Measured properties

Bi0.4Ca2.6Fe3.6V1.3In0.1O12 (garnet, 293 K) | lab-measured | saturation magnetisation 0.033 T